Values from experiment

formula, source, unit cell
"CuGaTe2 (I-42d, chalcopyrite)", measured, "a = 5.994 Å, c = 11.91 Å"